Laboratory data

Task: give the experimental result for Mg1.86Fe0.14SiO4 (olivine, 298 K).
Answer: density 3.3 g/cm³

Q: What density has been measured for FeCO3 (siderite)?
A: 3.9 g/cm³.

Task: give the experimental result for NaI (cubic, 300 K).
Answer: density 3.7 g/cm³

Task: give the experimental result for Si (Fd-3m, diamond).
Answer: density 2.3 g/cm³

Q: What density has been measured for Bi2Te2S (R-3m, tetradymite, natural mineral)?
A: 7.5 g/cm³.

Q: What density has been measured for CaI2 (hexagonal)?
A: 4 g/cm³.

Task: give the experimental result for Ca2AlFeO5 (Ima2, X-ray density).
Answer: density 3.7 g/cm³

Q: What density has been measured for Tb (293 K)?
A: 8.2 g/cm³.

Q: What density has been measured for Ce2Pb(SiSe4)2 (trigonal, calculated from X-ray cell)?
A: 5.5 g/cm³.

Task: give the experimental result for Hg3Cl2O2 (black monoclinic).
Answer: density 8.5 g/cm³

Task: give the experimental result for TlPbI3.
Answer: density 6.6 g/cm³

Q: What density has been measured for Mg5(CO3)4(OH)2(H2O)5 (dypingite)?
A: 2.1 g/cm³.

Task: give the experimental result for Al3(OH)3(PO4)2(H2O)5 (wavellite).
Answer: density 2.3 g/cm³

Task: give the experimental result for Ce2S3.
Answer: density 5.2 g/cm³

Q: What density has been measured for NpAl4?
A: 6 g/cm³.

Q: What density has been measured for FeSO4(H2O)7 (P21/c, melanterite)?
A: 1.9 g/cm³.